Experimental results

[lab-measured] Yb: heat of fusion = 1.83 kcal/mol
[lab-measured] Re2O7: heat of fusion = 15 kcal/mol
[lab-measured] Ni2Si: heat of fusion = 12.96 kcal/mol
[lab-measured] Br2 (solid): heat of fusion = 2.59 kcal/mol
[lab-measured] SnBr4: heat of fusion = 3 kcal/mol
[lab-measured] Co2SiO4: heat of fusion = 24 kcal/mol
[lab-measured] Ca (β): heat of fusion = 2.07 kcal/mol
[lab-measured] Br2 (solid): heat of fusion = 2.6 kcal/mol